Values from experiment

As measured, GaAs (for As antisite-As vacancy pair) is found to have a defect level below the conduction band of 0.76 eV.
Si (donor (0/+), DLTS activation energy, for TiH2 complex) was studied experimentally, and its defect level below the conduction band equals 0.37 eV.
As measured, GaAs (deep donor, for EL2 (As antisite-As vacancy complex)) is found to have a defect level below the conduction band of 0.76 eV.
Si (donor, interstitial, ion-implanted, annealed 620 C, for K) was studied experimentally, and its defect level below the conduction band equals 0.073 eV.
Si (donor, for Bi, 300 K) was studied experimentally, and its defect level below the conduction band equals 0.067 eV.
As measured, GaAs (deep donor, approximate value, undoped semi-insulating LEC, for As antisite (EL2)) is found to have a defect level below the conduction band of 0.75 eV.